Laboratory data

Ga0.47In0.53As was studied experimentally, and its refractive index equals 3.56.

Bi2O3 (at 589 nm, cubic) was studied experimentally, and its refractive index equals 2.42.

As measured, Si2O3 (film, at 1000 nm) is found to have a refractive index of 1.55.

PbS2O6(H2O)4 (at 589 nm, along c) was studied experimentally, and its refractive index equals 1.6557.

Ca3(B3O3(OH)6)2(H2O)2 (C2/c, at 589 nm, nifontovite, least principal value) was studied experimentally, and its refractive index equals 1.575.

As measured, BaB2O4 (at 1064 nm, β, in the basal plane) is found to have a refractive index of 1.6551.

BaS (Fm-3m, rock salt) was studied experimentally, and its refractive index equals 2.16.

TiO2 (Pbca, at 589 nm, brookite, least principal value, 873 K) was studied experimentally, and its refractive index equals 2.5924.

As measured, NaCl (visible light, 298 K) is found to have a refractive index of 1.54.

Ca3Cr2(SiO4)3 (Ia-3d, at 589 nm, uvarovite (garnet), natural mineral, composition may deviate from ideal) was studied experimentally, and its refractive index equals 1.838.

Na4Fe(CN)6(H2O)10 (at 589 nm, monoclinic, greatest principal value) was studied experimentally, and its refractive index equals 1.544.

BaSO4 (Pnma, at 589 nm, barite, greatest principal value) was studied experimentally, and its refractive index equals 1.647.